Ni2(OH)3Cl | measured | Néel temperature 4 K
MnS (alabandite) | measured | Néel temperature 165 K
SrMnO3 (perovskite, bulk, approximate) | measured | Néel temperature 250 K
ErP0.6As0.4 (film, epitaxial film) | measured | Néel temperature 3.1 K
Tb | measured | Néel temperature 235 K
PrBa2Cu3O6 (ceramic, tetragonal, Pr sublattice ordering; Cu sublattice orders near room temperature) | measured | Néel temperature 10 K
U(Co0.5Cu0.5)2Ge2 (I4/mmm, ThCr2Si2 type) | measured | Néel temperature 100 K
K2FeF5(H2O) | measured | Néel temperature 0.8 K